Reported measurements

Researchers measured Al (single vacancy, stage III recovery after electron irradiation) and found that its vacancy migration energy is 0.62 eV.
When KCl (Fm-3m, NaCl structure, for K) is measured, the vacancy migration energy is 0.73 eV.
Researchers measured Pb (Fm-3m, fcc) and found that its vacancy migration energy is 0.54 eV.
When Ge (oxygen-doped, approximate value) is measured, the vacancy migration energy is 0.2 eV.
When KCl (for Cl) is measured, the vacancy migration energy is 0.85 eV.
Researchers measured Si (neutral vacancy, for Si) and found that its vacancy migration energy is 0.45 eV.
When SrF2 (free vacancy, enthalpy, for F) is measured, the vacancy migration energy is 0.7 eV.
Researchers measured MnO (Fm-3m, rocksalt, cation-deficient; tracer diffusivity proportional to nonstoichiometry, for Mn) and found that its vacancy migration energy is 1.73 eV.